composition & method & electron mobility [cm²/(V s)] \\
\hline
ZnO (film, 5.4e+16 carriers per cm³, nominally undoped, two-step PLD on c-sapphire, in the basal plane, Hall, 300 K) & experiment & 141 \\
Ca24Al28O64 (C12A7 electride, free oxygen ions fully replaced by electrons, metallic conduction) & experiment & 4 \\
SiC (6H) & experiment & 415 \\
Ge (minority carriers in p-type, drift) & experiment & 3600 \\
Hg0.9Cd0.1Te (polycrystal, 2e+17 carriers per cm³, n-type) & experiment & 20000 \\
KNbO3 (298 K) & experiment & 0.5 \\
CeO1.77 (Fm-3m, fluorite, oxygen-deficient, small polaron hopping, 1273 K) & experiment & 0.0022 \\
C (film, graphene, n-type, sheet density 4.7e12 cm-2, epitaxial on Si-face SiC, best sample, in the basal plane, 77 K) & experiment & 1560 \\
InP (F-43m, zincblende, guide value, 300 K) & experiment & 5000 \\
InSb (78 K) & experiment & 620000 \\
GaP (291 K) & experiment & 80 \\
ZnO (P63mc, wurtzite, along c) & experiment & 250 \\
Ne (solid, zero field, near triple point) & experiment & 600 \\
AlSb (F-43m, 4.7e+16 carriers per cm³, zincblende, n-type, Te-doped, 295 K) & experiment & 200 \\
GaAs (F-43m, zincblende, purest available material, drift, 300 K) & experiment & 9200 \\
GaN (300 K) & experiment & 1000 \\
MgIn2O4 (Fd-3m, film, 2.1e+21 carriers per cm³, spinel, degenerate n-type, oxygen deficient, epitaxial grains on MgO (100), Hall) & experiment & 14 \\
ZnO (film, 1.4e+20 carriers per cm³, n-type, phosphorus-implanted, annealed at 750 C, Hall, 298 K) & experiment & 12.44 \\
SiO2 (amorphous, vitreous, approximate value, carriers produced by ionizing radiation, drift, 298 K) & experiment & 20 \\
Al0.04Ga0.96As (film, n-type, OMVPE epitaxial layer, Hall, 77 K) & experiment & 31000 \\
Cs3Sb2I9 & experiment & 1.8 \\
ZnO (Hall, 298 K) & experiment & 205 \\
CdSe (low carrier density, Hall, 300 K) & experiment & 650 \\
In2O3 (film, Sn-doped (10 wt% SnO2 target), annealed in N2 at 550 C) & experiment & 40 \\
SiC (α, wurtzite type) & experiment & 500 \\
GaAs (film, 6.1e+15 carriers per cm³, n-type epitaxial layer, 3 kG, Hall, 300 K) & experiment & 5500 \\
InAs (low-field) & experiment & 33000 \\
Si0.98Ge0.02 (9.7e+15 carriers per cm³) & experiment & 1150 \\
Ga2O3 (R-3c, film, α, corundum, n-type, Sn-doped, heteroepitaxial on sapphire with buffer layer, dislocation-limited, Hall) & experiment & 24 \\
U4O9 (slightly oxygen-deficient U4O9-y, n-type Hall effect above 1000 K, Hall, 1140 K) & experiment & 2.5 \\
CdTe (film, 1.5e+13 carriers per cm³, undoped n-type MBE layer on (100)GaAs, 77 K) & experiment & 1500 \\
Mg2Sn0.733Ge0.132Si0.12Sb0.015 (polycrystal, 2e+20 carriers per cm³, n-type, Sb-doped, hot-pressed, Hall) & experiment & 67 \\